| compound | unit cell, lab-measured |
|---|---|
| TiB2 (P6/mmm, AlB2 type) | a = 3.03 Å, c = 3.23 Å |
| Bi0.9Er0.1FeO3 (R3c, film, rhombohedral perovskite, nominal composition, coexisting with Pnma phase) | a = 5.56 Å, c = 13.75 Å |
| Fe(ClO4)2(H2O)6 (H4_11 (Mg(ClO4)2(H2O)6 type), pseudo-hexagonal cell) | a = 15.58 Å, c = 5.24 Å |
| UO4(H2O)2 (orthorhombic) | a = 8.74 Å, b = 6.5 Å, c = 4.21 Å |
| LiZn0.5Mn1.5O4 (spinel, ordered structure) | a = 8.19 Å |
| CrB (orthorhombic) | a = 2.96 Å |
| Na2In2Sb3 (monoclinic) | a = 14.6 Å, b = 7.53 Å, c = 15.63 Å |
| Nb2AlC (MAX phase) | a = 3.1 Å, c = 13.8 Å |
| Bi2Sr2CaCu2O8 (ceramic, 2212, nominal composition, oxygen content not determined) | a = 5.43 Å, b = 5.41 Å, c = 30.78 Å |
| ZrS (Fm-3m, NaCl type) | a = 5.25 Å |
| Cs2KErCl6 (Fm-3m, elpasolite (cubic K2NaAlF6 type)) | a = 11.1 Å |
| K2Ca3(CO3)4 (ordered orthorhombic, 3 GPa polymorph, quenched from 3 GPa) | a = 7.39 Å, b = 8.81 Å, c = 16.49 Å |
| RbVF4 (α, tetragonal, 298 K) | c = 6.37 Å |
| GdRhO3 (orthorhombic) | a = 5.28 Å, b = 5.76 Å, c = 7.66 Å |
| AlN | a = 3.11 Å, c = 4.98 Å |
| Mn3O4 (I41/amd, hausmannite (α, tetragonal distorted spinel), 1433 K) | a = 5.81 Å, c = 9.46 Å |
| AsI3 (R-3, BiI3 type) | c = 21.39 Å |
| CuDy3GeS7 (hexagonal) | a = 9.84 Å |
| Ti2O3 (rhombohedral) | a = 5.15 Å |
| ZnS (hexagonal) | a = 3.8 Å, c = 6.23 Å |
| In2O3 (Ia-3, film, cubic bixbyite, 298 K) | a = 10.11 Å |
| N (Pa-3, α, below -237.6 °C) | a = 5.66 Å |
| CsCl (Pm-3m, CsCl structure) | a = 4.11 Å |
| AgSbS2 (miargyrite, 298 K) | a = 12.86 Å, c = 13.22 Å |
| LaH2 (fcc) | a = 5.66 Å |
| Hg(NO3)2(H2O) | a = 6.3 Å, b = 18.89 Å, c = 5.14 Å |
| NiCu4Al7 (rhombohedral, approximate composition) | a = 4.11 Å, c = 39.97 Å |
| FeRh (cP2) | a = 3 Å |
| CuGaSnSe4 (film, sphalerite cell, spray-pyrolysed) | a = 5.62 Å |
| RbNiCoF6 (Fd-3m, RbNiCrF6 type) | a = 10.18 Å |
| Pb(SeO3)2 (monoclinic) | a = 4.81 Å, b = 8.77 Å, c = 7.08 Å |
| CeNi2B3 (I4/mmm, 298 K) | a = 7.62 Å, c = 8.63 Å |